Experimental results

[lab-measured] Co90Zr9Cr1 (film, 140 Å thick): saturation magnetisation = 1.35 T
[lab-measured] Mn0.4Zn0.6Fe2O4 (film, 2 um polycrystalline film on Si, as deposited at 650 C): saturation magnetisation = 0.41 T